Laboratory data

composition, source, cohesive energy [kcal/mol]
Sr (298 K), lab-measured, 39.5
Ru (300 K), lab-measured, 154
"Na (sublimation enthalpy at 298 K, 298 K)", lab-measured, 26.35
"Pd (enthalpy of atomization at 300 K, 300 K)", lab-measured, 90
"Zr (enthalpy of formation of gaseous atoms, 298 K)", lab-measured, 146
"Au (heat of atomization, 300 K)", lab-measured, 87.3
"Li (sublimation enthalpy at 298 K, 298 K)", lab-measured, 38.3
"B (heat of atomization at 25 C, 298 K)", lab-measured, 141
"Mo (standard enthalpy of sublimation at 298 K, 298.15 K)", lab-measured, 157
Cu (heat of atomization), lab-measured, 81.52
Pd, lab-measured, 90.4
"Zn (sublimation heat at 0 K with zero-point energy added, 0 K)", lab-measured, 31.48